Laboratory data

When SrTaO2N (I4/mcm, powder, tetragonal perovskite, mixed O/N site, four of six bonds, for Ta-(O,N)) is measured, the bond length is 2.019 Å.
When KPt(NH3)Cl3(H2O) (Cl cis to N, for Pt-Cl) is measured, the bond length is 2.315 Å.